Experimental results

| composition | melting point [°C], lab-measured |
|---|---|
| KBa2Nb5O15 (incongruent, peritectic) | 1391 |